Measured properties

[experimental] H18.9Si173.1Al18.9O384 (Fd-3m, powder, FAU, ultrastable zeolite Y, dehydrated, dealuminated; nominal composition): unit cell = a = 24.188 Å
[experimental] CdY4S7 (monoclinic): unit cell = c = 11.47 Å
[experimental] LaPt1.85Ge2.15 (P4/nmm): unit cell = a = 4.396 Å, c = 10.031 Å
[experimental] TiO2 (TiO2(B)): unit cell = a = 12.17 Å, b = 3.74 Å, c = 6.52 Å
[experimental] CsCdHoTe3 (orthorhombic): unit cell = a = 4.473 Å, b = 16.802 Å, c = 11.727 Å
[experimental] NH4HgCl2(SCN): unit cell = a = 9.297 Å
[experimental] Mg24Dy5 (β, cubic, precipitate in aged Mg-Dy alloy): unit cell = a = 11.246 Å
[experimental] PbAl3(OH)6(PO4)(SO4) (R-3m, hinsdalite): unit cell = a = 7.029 Å, c = 16.789 Å